Experimental results

As measured, Na10TiNb2(PO4)2Si4O17 (vuonnemite) is found to have a density of 3.13 g/cm³.
As measured, ZnO is found to have a density of 5.642 g/cm³.
As measured, Lu3Al5O12 (Ia-3d, garnet, theoretical density from lattice constant) is found to have a density of 6.73 g/cm³.
As measured, Se (hexagonal (gray), 293 K) is found to have a density of 4.81 g/cm³.
Al2(OH)3PO4 (C2/m, augelite) was studied experimentally, and its density equals 2.705 g/cm³.
As measured, FeCO3 (specific gravity relative to water) is found to have a density of 3.87 g/cm³.
As measured, ZrB2 (ceramic, hot-pressed, 298 K) is found to have a density of 6.1 g/cm³.
As measured, CuSe (klockmannite) is found to have a density of 6.121 g/cm³.
Mn2Cl(OH)3 (kempite, approximate value) was studied experimentally, and its density equals 2.94 g/cm³.
As measured, Pt (rounded value, 298 K) is found to have a density of 21.5 g/cm³.
As measured, Ce2Si2O7 (P21/c, powder, type G (pseudo-orthorhombic, P21/n), 293 K) is found to have a density of 4.81 g/cm³.
As measured, MgAlBO4 (Pnma, sinhalite) is found to have a density of 3.48 g/cm³.
Mg was studied experimentally, and its density equals 1.7 g/cm³.
MoCl5 (given as specific gravity) was studied experimentally, and its density equals 2.93 g/cm³.
AlNH4(SO4)2(H2O)12 was studied experimentally, and its density equals 1.645 g/cm³.
WO2 (monoclinic) was studied experimentally, and its density equals 10.82 g/cm³.